Experimental results

[experimental] Bi2(Zn0.3333Ta0.6667)2O7 (ceramic, monoclinic): static permittivity = 61
[experimental] SrTiO3: static permittivity = 285
[experimental] LiTaO3 (clamped, along c, 298 K): static permittivity = 43
[experimental] MgAl2O4 (spinel): static permittivity = 8.2